{"formula": "(NH4)2CuCl4(H2O)2 (tetragonal)", "source": "experimental", "magnetic order": "ferromagnetic"}
{"formula": "Ho0.7Dy0.3Ni2B2C", "source": "experimental", "magnetic order": "antiferromagnetic"}
{"formula": "In0.98Mn0.02Sb (film)", "source": "experimental", "magnetic order": "ferromagnetic"}
{"formula": "Fe2O3 (with parasitic ferromagnetism)", "source": "experimental", "magnetic order": "antiferromagnetic"}